- Pd0.553Au0.447 (foil prehistory unknown, for H): diffusion prefactor D0 (experimental) 0.0006 cm²/s
- Ti (polycrystal, β, second of two listed Arrhenius terms, for Ni, 1198 to 1873 K): diffusion prefactor D0 (experimental) 2 cm²/s
- Fe (γ, for Ni, 1403 to 1653 K): diffusion prefactor D0 (experimental) 0.44 cm²/s
- Ag (for In, 1043 to 1213 K): diffusion prefactor D0 (experimental) 0.55 cm²/s
- W (Im-3m, bcc, for W): diffusion prefactor D0 (experimental) 42.8 cm²/s
- Zr0.9836Fe0.0164 (polycrystal, for Zr, 1196 to 1520 K): diffusion prefactor D0 (experimental) 0.00162 cm²/s
- Ni0.879Cu0.121 (for Ni, 1327 to 1633 K): diffusion prefactor D0 (experimental) 35 cm²/s
- Ti (polycrystal, β, low-energy term of two-exponential fit, for Sn, 1223 to 1873 K): diffusion prefactor D0 (experimental) 0.00038 cm²/s
- Ag (for As, 915 to 1213 K): diffusion prefactor D0 (experimental) 0.042 cm²/s
- Mg2SiO4 (for O, 1573 to 1873 K): diffusion prefactor D0 (experimental) 2.3e-06 cm²/s
- Ge (for Be, 993 to 1193 K): diffusion prefactor D0 (experimental) 0.5 cm²/s
- Nb0.54U0.46 (γ, chemical interdiffusion, for Nb, 1423 to 1673 K): diffusion prefactor D0 (experimental) 0.064 cm²/s
- Pd (best fit to data of many authors, alpha phase, low H concentration, for H): diffusion prefactor D0 (experimental) 0.0029 cm²/s
- Al2O3 (tritium as diffusing species, for H, 573 to 1273 K): diffusion prefactor D0 (experimental) 6.4e-05 cm²/s
- As2Se3 (amorphous, for Cu, 373 to 473 K): diffusion prefactor D0 (experimental) 0.05 cm²/s
- Fe0.8Pd0.2 (polycrystal, for Pd, 1373 to 1523 K): diffusion prefactor D0 (experimental) 1.84 cm²/s
- PbTe (2e+18 carriers per cm³, p-type, for Pb, 533 to 773 K): diffusion prefactor D0 (experimental) 2.9e-05 cm²/s
- Co2SiO4 (for Si, 1473 to 1573 K): diffusion prefactor D0 (experimental) 0.0089 cm²/s
- Si (for As): diffusion prefactor D0 (experimental) 68.6 cm²/s
- KAlSi3O8 (K-feldspar, for Pb): diffusion prefactor D0 (experimental) 0.181 cm²/s
- Mn0.206Ti0.794 (polycrystal, for Ti, 1083 to 1523 K): diffusion prefactor D0 (experimental) 0.547 cm²/s
- Ag0.523Zn0.477 (β, for Ag): diffusion prefactor D0 (experimental) 0.00455 cm²/s
- Fe (Fm-3m, γ (fcc), for Cr): diffusion prefactor D0 (experimental) 2.2 cm²/s
- Pd (Fm-3m, fcc, for D): diffusion prefactor D0 (experimental) 0.0017 cm²/s